How wide is the band gap in nickel monoxide? It's 3.85 eV. The accepted value for the band gap of La2NiO4 is about 4.0 eV.